- Si (Fd-3m, diamond, longitudinal): electron mass (measured) 0.916 m_e
- InP (from low-temperature measurements): electron mass (measured) 0.077 m_e
- Si (Fd-3m, diamond, density-of-states, total of all valleys, 298 K): electron mass (measured) 1.06 m_e
- CuBr (F-43m): electron mass (measured) 0.28 m_e
- Ga2Te3 (F-43m, α, cubic): electron mass (measured) 0.39 m_e
- AlSb (lightly doped, 300 K): electron mass (measured) 0.3 m_e
- GaSb (F-43m, zincblende, band edge): electron mass (measured) 0.041 m_e
- SnO2 (in the basal plane): electron mass (measured) 0.299 m_e
- SiC (X-point minimum, n-type, photon energy 10.4 meV, transverse): electron mass (measured) 0.25 m_e
- SiC (P63mc, 4H, along M-L, along c): electron mass (measured) 0.33 m_e
- ZnSb: electron mass (measured) 0.18 m_e
- AlSb (longitudinal): electron mass (measured) 1.8 m_e